Experimental results

composition, source, effective paramagnetic moment [μB]
"YbPd2Si2 (from fit above 120 K, for Yb)", lab-measured, 4.5
"Sm2O3 (apparent moment at room temperature, for Sm, 298 K)", lab-measured, 1.5
"Mn2SiO4 (Pnma, tephroite, for Mn)", lab-measured, 5.9
"Cs3CoCl5 (Curie-Weiss fit, for Co)", lab-measured, 4.6
"TmP (Fm-3m, NaCl type, for Tm)", lab-measured, 7.6
CeRu2Ge2 (for Ce), lab-measured, 2.3
CoF3(H2O)3.5 (for Co), lab-measured, 4.5
K3Mn(CN)6 (for Mn), lab-measured, 3
"Li4MgReO6 (C2/m, for Re)", lab-measured, 1.1
Pr2(SO4)3 (for Pr), lab-measured, 3.6
Y3Co11B4 (for Co), lab-measured, 2.3
Cs2RbDyF7 (for Dy), lab-measured, 9.9
"PuRhGa5 (P4/mmm, CeCoIn5 type, approximate, Curie-Weiss normal state, for Pu)", lab-measured, 0.75
"Rh0.6Ni1.4MnSn (Fm-3m, L2_1 Heusler, for Mn)", lab-measured, 4.9
"CuO (monoclinic, for Cu)", lab-measured, 1.9
"Nd (α, for Nd, 145 to 300 K)", lab-measured, 3.7
Mn3Ge2 (for Mn), lab-measured, 3.2
CrSb (for Cr), lab-measured, 4.9
"Cu0.9993Fe0.0007 (polycrystal, dilute Fe impurity in Cu, from Curie-Weiss fit above 20 K with pair contribution separated, for Fe)", lab-measured, 3.4
"Cr(NH3)6Br3 (for Cr, 300 K)", lab-measured, 3.8
"CeCo12B6 (R-3m, for Co)", lab-measured, 1.4
"Gd2S3 (γ, for Gd)", lab-measured, 8.3
"Bi1.6Fe0.35Ti2O7 (Fd-3m, pyrochlore, oxygen-deficient, O7-δ; moment at the stated temperature, for Fe, 293 K)", lab-measured, 5.3
"CsO2 (I4/mmm, CaC2 type, per O2- superoxide anion, room-temperature phase, for O)", lab-measured, 1.9